Reported measurements

As measured, Nb3Si (L1_2) is found to have a superconducting temperature of 1.5 K.
Mo6Se7Br (Mo6PbS8 type) was studied experimentally, and its superconducting temperature equals 7.1 K.
Nb3Al was studied experimentally, and its superconducting temperature equals 17.1 K.
Pb was studied experimentally, and its superconducting temperature equals 7.2 K.
Pd (disordered by low-temperature He+ irradiation; bulk not superconducting) was studied experimentally, and its superconducting temperature equals 3.2 K.
Li2Pt3B (polycrystal, transition midpoint) was studied experimentally, and its superconducting temperature equals 3.07 K.
As measured, Tl2Ba2Ca2Cu3O10 (Tl-2223, highest reported, ideal formula) is found to have a superconducting temperature of 128 K.
As measured, Bi3Rh (orthorhombic, NiB3 type) is found to have a superconducting temperature of 3.2 K.
ZrV2 (Fd-3m, C15 Laves, approximate) was studied experimentally, and its superconducting temperature equals 9 K.
Eu0.13HfNCl was studied experimentally, and its superconducting temperature equals 25.8 K.
Re2Sc (MgZn2 type) was studied experimentally, and its superconducting temperature equals 4.2 K.
YBa2Cu3O7 (film, zero resistance, 200 nm thick c-axis film on SrTiO3) was studied experimentally, and its superconducting temperature equals 89 K.
UPt3 (approximate, two close transitions) was studied experimentally, and its superconducting temperature equals 0.5 K.
IrMo3 was studied experimentally, and its superconducting temperature equals 6.8 K.
As measured, LaRu4P12 (filled skutterudite) is found to have a superconducting temperature of 7.2 K.
As measured, Sm1.2Mo6Se8 (hR15) is found to have a superconducting temperature of 6.8 K.